Experimental results

Measurements on MgAl2O4 (at 589 nm, spinel) yield a refractive index of 1.717. Measurements on GaAs (at 206.6 nm, pseudo-optical function, no overlayer correction) yield a refractive index of 1.264. By experiment, one obtains for LiNbO3 (at 3390 nm, along c) a refractive index of 2.073. Measurements on Ba0.67Pb0.33(UO2)2(VO4)2(H2O)5 (francevillite, middle principal value) yield a refractive index of 1.952. Measurements on Mn(OH)2 (at 589 nm, pyrochroite, least principal value) yield a refractive index of 1.68. Measurements on Na0.85Ca0.15Al1.15Si2.85O8 (at 589 nm, oligoclase, middle principal value) yield a refractive index of 1.54. Measurements on PbSO4 (at 656.3 nm, anglesite, C line, greatest principal value, 293 K) yield a refractive index of 1.8863. Measurements on KNbO3 (at 532.1 nm, orthorhombic, along c, 298 K) yield a refractive index of 2.2029.